compound, source, unit cell
Cs8Ta6O19(H2O)14 (monoclinic), experimental, "a = 10.554 Å, b = 16.149 Å, c = 11.714 Å"
"SiO2 (fibrous orthorhombic silica, Icma setting)", experimental, "a = 4.7 Å, b = 5.1 Å, c = 8.3 Å"
"Tm (P63/mmc, hcp, 298 K)", experimental, "a = 3.54 Å, c = 5.55 Å"
"Ca5(PO4)3OH (apatite type, hexagonal)", experimental, "a = 9.418 Å, c = 6.883 Å"
BaNH (rock-salt type (radical centres)), experimental, a = 5.84 Å
K2MnF6, experimental, "a = 5.67 Å, c = 9.35 Å"
"Ni(OH)2 (P-3m1, brucite type)", experimental, a = 3.13 Å
Pt8In2As (tetragonal), experimental, "a = 3.987 Å, c = 11.079 Å"
"BaTiO3 (powder, tetragonal, unmilled powder)", experimental, "a = 3.988 Å, c = 4.038 Å"
"Ti5Te4 (Ti5Te4 type, tI18)", experimental, "a = 10.16 Å, c = 3.772 Å"
"Mg0.955Co0.045O (powder, 294 K)", experimental, a = 4.214 Å
Ca (fcc), experimental, a = 5.582 Å